Task: give the experimental result for Bi2Se3 (1.8e+19 carriers per cm³, 300 K).
Answer: electron mobility 690 cm²/(V s)

Task: give the experimental result for Bi2Se3 (298 K).
Answer: electron mobility 600 cm²/(V s)

Q: What electron mobility has been measured for CdS (298 K)?
A: 400 cm²/(V s).

Task: give the experimental result for SiC (P63mc, 6H, in the basal plane, 300 K).
Answer: electron mobility 500 cm²/(V s)

Q: What electron mobility has been measured for Ga0.47In0.53As (film, LPE layer, n = 2e15 cm-3 at 300 K, 77 K)?
A: 70000 cm²/(V s).

Q: What electron mobility has been measured for BaSnO3 (5e+17 carriers per cm³, undoped, melt-grown, n-type, dark-brown crystals, Hall)?
A: 50 cm²/(V s).

Q: What electron mobility has been measured for C (Fd-3m, diamond, approximate, 300 K)?
A: 2200 cm²/(V s).

Q: What electron mobility has been measured for ZnO (film, 9e+18 carriers per cm³, n-type, MBE on SiC)?
A: 260 cm²/(V s).

Task: give the experimental result for MgGa2O4 (Fd-3m, 2e+18 carriers per cm³, spinel, highest measured value, n-type, 298 K).
Answer: electron mobility 7 cm²/(V s)

Q: What electron mobility has been measured for GaAs (maximum value)?
A: 8000 cm²/(V s).

Task: give the experimental result for GaAs (2.3e+17 carriers per cm³, n-type, neutron transmutation doped, compensated, annealed 830 C, Hall, 298 K).
Answer: electron mobility 3631 cm²/(V s)

Q: What electron mobility has been measured for Si (intrinsic, 300 K)?
A: 1417 cm²/(V s).

Task: give the experimental result for Cu2GeS3 (tetragonal, 298 K).
Answer: electron mobility 360 cm²/(V s)

Q: What electron mobility has been measured for Ga2O3 (3.1e+18 carriers per cm³, β, optical mobility from plasma broadening, taking m*=0.28; n-type, Sn-doped, along a)?
A: 50 cm²/(V s).

Task: give the experimental result for Cu.
Answer: electron mobility 40 cm²/(V s)

Task: give the experimental result for InGaZnO4 (amorphous, film, low-quality film (low laser fluence), as deposited, 3-5e19 carriers per cm3, Hall).
Answer: electron mobility 2.5 cm²/(V s)